Reported measurements

- Mg (polycrystal, microhardness, made by disintegrated melt deposition, 298 K): Vickers hardness (experimental) 40 kgf/mm²
- RbCl (doped with 0.27 mol% Sr2+): Vickers hardness (experimental) 15.75 kgf/mm²
- Mo0.901Hf0.099 (77 K): Vickers hardness (experimental) 601 kgf/mm²
- Pt0.442Rh0.558 (40 wt% Rh, 293 K): Vickers hardness (experimental) 130 kgf/mm²
- TiC (microhardness): Vickers hardness (experimental) 2900 kgf/mm²
- Fe3C (cementite, approximate): Vickers hardness (experimental) 1300 kgf/mm²
- FeAs2 (löllingite, natural mineral, 100 g load, parallel to elongation): Vickers hardness (experimental) 825 kgf/mm²
- Cu (film, cold-sprayed coating annealed 500 C 5 h, HV0.05, approximate): Vickers hardness (experimental) 70 kgf/mm²